BiFeO3 (film, effective thin-film e31,f, (111) film) was studied experimentally, and its piezoelectric coefficient e31 equals -1.3 C/m².
As measured, BaTiO3 (ceramic, perovskite, poled ceramic, sample I, derived from measured d and compliances, 298 K) is found to have a piezoelectric coefficient e31 of -4.38 C/m².